Values from experiment

composition	refractive index (experimental)
Na4Fe2(SO4)4(OH)2(H2O)3 (at 589 nm, metasideronatrite, greatest principal value)	1.6
Ba(UO2)2(PO4)2(H2O)8 (P42/n, at 589 nm, meta-uranocircite I, along c)	1.6
ZnTe (at 600 nm, cubic, 300 K)	3.1
KMgCl3(H2O)6 (at 589 nm, carnallite, greatest principal value)	1.5
C (Fd-3m, at 226 nm, diamond)	2.7
CaSiO3 (at 589 nm, wollastonite, mean of principal indices)	1.6
SiO2 (at 589 nm, low-tridymite, synthetic, greatest principal value)	1.5
BeMg3Al8O16 (P63mc, at 589 nm, taaffeite, along c)	1.7